Reported measurements

[measured] Ti (film, as-deposited sputtered film): resistivity = 72 μΩ cm
[measured] ScSi1.66 (293 K): resistivity = 41 μΩ cm
[measured] Cu0.787Ni0.213 (alloy, composition converted from wt%, 100 K): resistivity = 24 μΩ cm
[measured] Pu (δ, high-temperature phase): resistivity = 103 μΩ cm
[measured] Ta (Im-3m, bcc, 283 K): resistivity = 13 μΩ cm
[measured] Tb (hcp): resistivity = 116 μΩ cm
[measured] Ti (293 K): resistivity = 42 μΩ cm
[measured] Fe (bcc, 293 K): resistivity = 9.7 μΩ cm
[measured] Fe (residual resistivity subtracted, 295 K): resistivity = 9.8 μΩ cm
[measured] C16AsF5 (conductivity, along metallic layers, in the basal plane, 295 K): resistivity = 2.5 μΩ cm
[measured] Pd (Fm-3m, fcc, 273 K): resistivity = 11 μΩ cm
[measured] Bi (rhombohedral, mean over crystal directions, 273 K): resistivity = 107 μΩ cm
[measured] Mo (printed as electrical conductivity, 293 K): resistivity = 5 μΩ cm
[measured] Cu0.977Al0.023 (polycrystal, 400 K): resistivity = 5.4 μΩ cm
[measured] Mo (residual resistivity subtracted, 200 K): resistivity = 3.2 μΩ cm
[measured] PtO2 (possibly semimetal, 300 K): resistivity = 600 μΩ cm